Reported measurements

When KN3 is measured, the unit cell is a = 6.094 Å, c = 7.056 Å.
When Ni50.6Mn28.8Ga20.6 (Fm-3m, polycrystal, L21 austenite, as-spun fibre, high-temperature phase) is measured, the unit cell is a = 5.84 Å.